{"formula": "Fe2O3 (α (haematite), centre shift vs Fe, octahedral Fe3+, for Fe, 298 K)", "source": "measured", "isomer shift [mm/s]": 0.38}
{"formula": "Cs3Fe2Cl9 (β, relative to metallic iron, for Fe, 20 K)", "source": "measured", "isomer shift [mm/s]": 0.37}
{"formula": "Si (relative to SnO2 source; substitutional Sn impurity, for Sn)", "source": "measured", "isomer shift [mm/s]": 1.9}
{"formula": "XeF4 (solid, relative to Xe, for Xe, 4.2 K)", "source": "measured", "isomer shift [mm/s]": 0.4}
{"formula": "Pd (relative to alpha-Fe; dilute 57Fe source atoms in this host, sign converted to absorber convention, for Fe, 298 K)", "source": "measured", "isomer shift [mm/s]": 0.18}
{"formula": "YSr2Cu2.78Fe0.01(PO4)0.21O7 (Pmmm, polycrystal, vs metallic Fe at RT; species F, fivefold pyramidal Cu(2) site, for Fe, 298 K)", "source": "measured", "isomer shift [mm/s]": 0.23}
{"formula": "Fe2O3 (R-3c, powder, hematite, relative to alpha-Fe at room temperature, for Fe, 298 K)", "source": "measured", "isomer shift [mm/s]": 0.37}
{"formula": "Mn0.9Fe0.1Te2 (Pa-3, powder, pyrite, vs metallic iron at room temperature, for Fe, 102 K)", "source": "measured", "isomer shift [mm/s]": 0.91}
{"formula": "YBa2(Cu0.95Fe0.05)3O7 (powder, relative to Fe metal; doublet A; similar for all Fe and oxygen contents, oxygen content nominal, for Fe)", "source": "measured", "isomer shift [mm/s]": -0.07}
{"formula": "Si (vs alpha-Fe; dilute Fe impurity, interstitial, charge +1 (assigned), for Fe, 298 K)", "source": "measured", "isomer shift [mm/s]": 0.8}
{"formula": "SnI4 (relative to SnO2, for Sn)", "source": "measured", "isomer shift [mm/s]": 1.4}
{"formula": "Fe2O3 (powder, hematite, relative to alpha-Fe; bulk site, sol-gel powder, 48 nm crystallites, for Fe, 298 K)", "source": "measured", "isomer shift [mm/s]": 0.38}